Laboratory data

In the laboratory, Si (heavily doped n-type) shows a work function of 4 eV.
According to lab measurements, Ta ((110) face, clean surface) has a work function of 4.8 eV.
According to lab measurements, Mo (clean surface in vacuum) has a work function of 4.63 eV.
According to lab measurements, Pd ((111) face) has a work function of 5.67 eV.
In the laboratory, ThO2 (effective work function at T, 1900 K) shows a work function of 3.1 eV.
According to lab measurements, Ag ((111) face) has a work function of 4.74 eV.
According to lab measurements, ZnO ((000-1) face, field-evaporated surface) has a work function of 4.85 eV.
According to lab measurements, V2O5 (stoichiometric) has a work function of 7 eV.
In the laboratory, W ((110) face) shows a work function of 5.33 eV.
In the laboratory, Cd (hcp) shows a work function of 4.08 eV.
In the laboratory, W (Richardson value with A = 60 A/cm2K2) shows a work function of 4.52 eV.
In the laboratory, Re shows a work function of 4.9 eV.